[measured] Zn (enthalpy of sublimation): cohesive energy = 131 kJ/mol
[measured] Re (P63/mmc, hcp, standard enthalpy of atomisation at 298 K, 298 K): cohesive energy = 775.7 kJ/mol
[measured] Ar (solid): cohesive energy = 8 kJ/mol
[measured] Fe (enthalpy of atomization at 298 K, 298 K): cohesive energy = 418 kJ/mol
[measured] Eu (enthalpy of atomisation at 298 K, 298 K): cohesive energy = 175 kJ/mol
[measured] Os (enthalpy of atomisation at 298 K, 298 K): cohesive energy = 790.2 kJ/mol
[measured] Ca (enthalpy of atomization at 25 C, 298 K): cohesive energy = 177 kJ/mol
[measured] ZnCl2 (standard enthalpy of atomisation at 298 K, 298 K): cohesive energy = 789.14 kJ/mol
[measured] CuBr: cohesive energy = 557 kJ/mol
[measured] Au (standard enthalpy of atomization at 298 K, 298 K): cohesive energy = 368 kJ/mol
[measured] Co (standard atomization enthalpy): cohesive energy = 427 kJ/mol
[measured] Th (standard enthalpy of atomisation): cohesive energy = 602 kJ/mol
[measured] Mn (enthalpy of atomisation): cohesive energy = 279 kJ/mol
[measured] Ag (enthalpy of atomisation at 298 K, not 0 K, 298 K): cohesive energy = 284.9 kJ/mol
[measured] Be (enthalpy of atomisation at 298 K, 298 K): cohesive energy = 321 kJ/mol
[measured] Nb (sublimation enthalpy to monatomic gas at 298 K, 298 K): cohesive energy = 725.9 kJ/mol
[measured] Be (atomization enthalpy at 298 K, 298 K): cohesive energy = 324 kJ/mol
[measured] Co (enthalpy of atomisation at 298 K, not 0 K, 298 K): cohesive energy = 426.7 kJ/mol
[measured] Ag (standard enthalpy of atomization at 298 K, 298 K): cohesive energy = 285 kJ/mol
[measured] Cs (standard enthalpy of atomization): cohesive energy = 76 kJ/mol
[measured] Al (enthalpy of formation of monatomic gas at 298 K, 298 K): cohesive energy = 329.3 kJ/mol
[measured] U (0 K): cohesive energy = 531 kJ/mol
[measured] Lu (enthalpy of atomisation): cohesive energy = 427.6 kJ/mol
[measured] Cu (enthalpy of atomization at 298 K, 298 K): cohesive energy = 338.3 kJ/mol
[measured] Hf (atomisation enthalpy at 298 K, from standard state, 298 K): cohesive energy = 619.2 kJ/mol
[measured] K (standard sublimation enthalpy to gaseous atoms): cohesive energy = 90 kJ/mol
[measured] Pu (enthalpy of atomisation at 298 K, 298 K): cohesive energy = 345 kJ/mol
[measured] Zn (atomisation enthalpy at 298 K, from standard state, 298 K): cohesive energy = 130.42 kJ/mol
[measured] Yb (heat of sublimation at 298 K, 298 K): cohesive energy = 152.1 kJ/mol
[measured] Ru (enthalpy of atomisation): cohesive energy = 651.5 kJ/mol
[measured] Si (standard enthalpy of atomisation from the element's standard state, not 0 K energy): cohesive energy = 450 kJ/mol
[measured] Ni (Fm-3m, fcc, heat of atomization at 298 K, 298 K): cohesive energy = 426 kJ/mol